Values from experiment

By experiment, one obtains for BeSO4 (298 K) a formation enthalpy of -1197 kJ/mol.
Measurements on SnO2 yield a formation enthalpy of -590 kJ/mol.
Measurements on UOBr2 (298 K) yield a formation enthalpy of -977.8 kJ/mol.
Measurements on Ba3Al2O6 (298 K) yield a formation enthalpy of -3508.3 kJ/mol.
Measurements on PbO2 (β, tetragonal, 298 K) yield a formation enthalpy of -276.6 kJ/mol.
Measurements on BaS (298 K) yield a formation enthalpy of -464 kJ/mol.
Measurements on MgSiO3 (clinoenstatite, 298.15 K) yield a formation enthalpy of -1546.8 kJ/mol.
Measurements on Na2TiO3 (298.15 K) yield a formation enthalpy of -1551.6 kJ/mol.